Reported measurements

According to lab measurements, BeCl2 has a heat of fusion of 8.7 kJ/mol.
According to lab measurements, MgCl2 (enthalpy term of linear free energy of melting) has a heat of fusion of 43 kJ/mol.
In the laboratory, LiClO4 shows a heat of fusion of 29 kJ/mol.
In the laboratory, N2H4 (solid) shows a heat of fusion of 13 kJ/mol.
In the laboratory, Sb2S3 (orthorhombic) shows a heat of fusion of 48 kJ/mol.
In the laboratory, H2S shows a heat of fusion of 2.4 kJ/mol.